SiC (ceramic) | measured | thermal conductivity 0.92 W/(cm K)
U (Cmcm, polycrystal, alpha, randomly oriented grains, 298 K) | measured | thermal conductivity 0.25 W/(cm K)
Y3Al5O12 (Ia-3d, garnet, Nd-doped, 200 K) | measured | thermal conductivity 0.21 W/(cm K)
W (80 K) | measured | thermal conductivity 2.56 W/(cm K)
ZnSe (polycrystal, CVD) | measured | thermal conductivity 0.17 W/(cm K)
Cu (listed as electronic part, lattice part negligible) | measured | thermal conductivity 3.96 W/(cm K)
BeO (substrate, typical value) | measured | thermal conductivity 2.5 W/(cm K)
Au | measured | thermal conductivity 3.16 W/(cm K)
Sb2Te3 (300 K) | measured | thermal conductivity 0.04 W/(cm K)
CrSi2 (p-type thermoelectric material, 773 K) | measured | thermal conductivity 0.03 W/(cm K)
HgTe (F-43m, zincblende, 300 K) | measured | thermal conductivity 0.04 W/(cm K)
Al2SiO4F2 (topaz, natural Brazil topaz, some OH may replace F, along c, 315.3 K) | measured | thermal conductivity 0.177 W/(cm K)